Reported measurements

By experiment, one obtains for GaP (near X minimum, camel's back band, literature values scattered, longitudinal) an electron mass of 7.2 m_e.
Measurements on CsI (Pm-3m, CsCl type, polaron mass) yield an electron mass of 0.96 m_e.
By experiment, one obtains for AlSb an electron mass of 0.33 m_e.
Measurements on Ge (transverse) yield an electron mass of 0.08 m_e.
By experiment, one obtains for CdS (from Cl donor Zeeman splitting, in the basal plane) an electron mass of 0.19 m_e.
Measurements on InAs (cubic, 300 K) yield an electron mass of 0.027 m_e.
Measurements on InN0.011Sb0.989 (film, 3.9e+17 carriers per cm³, 298 K) yield an electron mass of 0.044 m_e.
By experiment, one obtains for GaP an electron mass of 0.25 m_e.